{"formula": "NdB6", "source": "experimental", "melting point [K]": 2880}
{"formula": "Al (ITS-90 freezing point at 1 atm)", "source": "experimental", "melting point [K]": 933}
{"formula": "Kr (solid, freezing temperature at 1 atm)", "source": "experimental", "melting point [K]": 116}
{"formula": "W2C", "source": "experimental", "melting point [K]": 3020}
{"formula": "Cu2GeTe3", "source": "experimental", "melting point [K]": 800}
{"formula": "TaCl5 (monoclinic)", "source": "experimental", "melting point [K]": 490}
{"formula": "Cd (approximate)", "source": "experimental", "melting point [K]": 594}
{"formula": "GaI3", "source": "experimental", "melting point [K]": 485}
{"formula": "InCl3 (monoclinic)", "source": "experimental", "melting point [K]": 856}
{"formula": "B4C (solid-liquid boundary of heat capacity table)", "source": "experimental", "melting point [K]": 2740}
{"formula": "Pt (temperature on IPTS-68 scale)", "source": "experimental", "melting point [K]": 2040}
{"formula": "Cu2SnS3", "source": "experimental", "melting point [K]": 1120}
{"formula": "GeTe", "source": "experimental", "melting point [K]": 998}
{"formula": "H2SO4(H2O)", "source": "experimental", "melting point [K]": 282}
{"formula": "CuBr (α)", "source": "experimental", "melting point [K]": 756}
{"formula": "AgCN (trigonal)", "source": "experimental", "melting point [K]": 623}